Reported measurements

When CoAs2 (arsenopyrite, 298 K) is measured, the monoclinic angle β is 116 °.
When VO2 (VO2 (B)) is measured, the monoclinic angle β is 107 °.